Experimental results

CuAl2 (polycrystal, θ, 49 N load) | measured | Vickers hardness 4.2 GPa
TiB2 (ceramic, hot pressed, 98% dense) | measured | Vickers hardness 26 GPa
Si3N4 (ceramic, hot-pressed) | measured | Vickers hardness 16 GPa
Al2O3 (ceramic, 0.5 kg load, hot pressed, 100% dense) | measured | Vickers hardness 19 GPa
Al2O3 | measured | Vickers hardness 21 GPa
Al2O3 (ceramic, α, purity >99.9%, 500 g load, 298 K) | measured | Vickers hardness 19 GPa
BN (F-43m, zinc blende (c-BN), 1273 K) | measured | Vickers hardness 20 GPa
VC0.87 (polycrystal, annealed, ordered with V8C7 phase, hot pressed) | measured | Vickers hardness 30 GPa